BaNbO(IO3)5 is a wide-gap material with a bandgap of approximately 3.64 eV. It takes around 1.8 eV to lift an electron across the bandgap of Hg2Nb2O7.